Measured properties

GaN (with Au) | measured | Schottky barrier for electrons 1.15 eV
ZnO ((0001) face, Zn-polar, ideality factor 1.0, with Au) | measured | Schottky barrier for electrons 0.84 eV
SiC (P63mc, (000-1) face, 4H, n-type, with Ni) | measured | Schottky barrier for electrons 1.6 eV
Si (with W) | measured | Schottky barrier for electrons 0.65 eV
SiC (P63mc, (0001) face, 6H, n-type, Si-face, as-deposited contact, with Ag) | measured | Schottky barrier for electrons 0.92 eV
SiC (P63mc, (0001) face, 4H, laterally homogeneous, extrapolated to n=1, with Pd) | measured | Schottky barrier for electrons 1.63 eV
InP ((100) face, 4e+16 carriers per cm³, n-type, chemically etched surface, before annealing, approximate, with Au, 298 K) | measured | Schottky barrier for electrons 0.44 eV
SiC (P63mc, (000-1) face, 6H, n-type, C-face, as-deposited contact, with Mg) | measured | Schottky barrier for electrons 0.33 eV
GaN (n-type, with Ag) | measured | Schottky barrier for electrons 0.82 eV
ZnO (film, effective barrier height, maximum on heating to about 125 C, ideality factor 1.6, with Au) | measured | Schottky barrier for electrons 0.97 eV
Si (polycrystal, n-type poly-Si, ideality factor 2.0, with PtSi) | measured | Schottky barrier for electrons 0.55 eV
Si (n-type Si, with ErSi1.7) | measured | Schottky barrier for electrons 0.4 eV
Ge (n-type, ideality factor 1.97, with Au, 298 K) | measured | Schottky barrier for electrons 0.61 eV
GaN (film, best value after 5 min anneal in N2, plasma and BHF cleaned surface, doping 3e17 cm-3, with Ni) | measured | Schottky barrier for electrons 0.625 eV
GaN (n-type, Ni/Au contact, as-deposited, with Ni) | measured | Schottky barrier for electrons 0.56 eV
InP (n-type, with Al) | measured | Schottky barrier for electrons 0.33 eV
Ge ((111) face, mean of many contacts, n-type Sb-doped 2.5e15 cm-3, effective barrier, with Pd, 298 K) | measured | Schottky barrier for electrons 0.529 eV
GaAs ((110) face, n-type, CE surface, with Au, 300 K) | measured | Schottky barrier for electrons 0.89 eV
Si (back-sputtered surface, with PtSi, 300 K) | measured | Schottky barrier for electrons 0.86 eV
Si (n-type, with W) | measured | Schottky barrier for electrons 0.69 eV
CdTe (vacuum cleaved, with Pt, 300 K) | measured | Schottky barrier for electrons 0.58 eV
GaAs ((110) face, n-type, air-exposed cleaved surface, after 370 C anneal, with Al, I-V) | measured | Schottky barrier for electrons 0.83 eV
ZnO ((000-1) face, O-polar, ideality factor 1.2, with Pt) | measured | Schottky barrier for electrons 0.72 eV
Si (with Au) | measured | Schottky barrier for electrons 0.82 eV